Measured properties

As measured, Al2Si2O5(OH)4 (P1, kaolinite, calculated from X-ray cell) is found to have a density of 2.594 g/cm³. As measured, FeAs2 (Pnnm, orthorhombic, 300 K) is found to have a density of 7.477 g/cm³. As measured, Ga (historical specific gravity, 1870s-1880s) is found to have a density of 5.96 g/cm³. MnFe2O4 (jacobsite) was studied experimentally, and its density equals 5.1 g/cm³. As measured, Si3N4 (ceramic, hot-isostatic pressed, commercial grade) is found to have a density of 3.16 g/cm³. As measured, Mo (initial density of shock-compression sample) is found to have a density of 10.2 g/cm³. As measured, HgBr2 (Cmc21) is found to have a density of 6.05 g/cm³. BaFe2Al2(PO4)3(OH)3 (P-1, kulanite, measured specific gravity) was studied experimentally, and its density equals 3.91 g/cm³. CaCrO4(H2O)2 (298 K) was studied experimentally, and its density equals 2.5 g/cm³. As measured, CaV4O10(H2O)5 (P-1, melanovanadite, specific gravity) is found to have a density of 2.55 g/cm³. As measured, PbTe (altaite, given as specific gravity) is found to have a density of 8.16 g/cm³. As measured, PbTe5O11 (monoclinic, calculated from X-ray cell) is found to have a density of 6.34 g/cm³.